Ti3Ir is metallic, so its band gap is 0 eV. Be5Ir has a band gap of 0 eV. It is a metal.